Values from experiment

Q: What superconducting temperature has been measured for Ti0.65Nb0.25Re0.10 (annealed 1100 C, quenched, cold drawn 99.9%)?
A: 5.4 K.

Q: What superconducting temperature has been measured for NaPb3 (Pm-3m, L1_2)?
A: 5.62 K.

Q: What superconducting temperature has been measured for Tl0.7LaSrCuO5 (P4/mmm, TlBa2CuO5 type, zero resistance, nominal composition)?
A: 37 K.

Task: give the experimental result for Ta3Al (Im-3m, bcc (A2), metastable, rapidly quenched).
Answer: superconducting temperature 1.59 K

Task: give the experimental result for Zr3Pb (Pm-3n, A15, highest reported, composition may deviate from 3:1).
Answer: superconducting temperature 0.76 K

Task: give the experimental result for Nb20Mo30Ru30Rh10Pd10 (hexagonal).
Answer: superconducting temperature 6.1 K

Q: What superconducting temperature has been measured for CdHg (tetragonal)?
A: 1.77 K.

Task: give the experimental result for URhGe (reentrant phase in about 12 T field along b).
Answer: superconducting temperature 0.42 K

Q: What superconducting temperature has been measured for ScRu4B4 (tI72 (LuRu4B4 type))?
A: 7.2 K.

Task: give the experimental result for Ba8Si46 (silicon clathrate).
Answer: superconducting temperature 8 K

Q: What superconducting temperature has been measured for Nb0.37Ti0.63 (Im-3m, bcc, Nb-47 wt% Ti)?
A: 9 K.

Q: What superconducting temperature has been measured for HgBa2CaCu2O7?
A: 120 K.

Q: What superconducting temperature has been measured for La0.99Tb0.01?
A: 2.55 K.

Q: What superconducting temperature has been measured for AuSn2?
A: 2.48 K.

Task: give the experimental result for Ta (bulk).
Answer: superconducting temperature 4.482 K

Task: give the experimental result for Bi2Sr2CaCu2O8 (Bi-2212, oxygen content nominal).
Answer: superconducting temperature 90 K